Task: give the experimental result for Mg4(CO3)3(OH)2(H2O)3 (at 589 nm, hydromagnesite, least principal value).
Answer: refractive index 1.527

Task: give the experimental result for ZnF2(Pb5(CrO4)3SiO4)2 (at 589 nm, hemihedrite, greatest principal value).
Answer: refractive index 2.65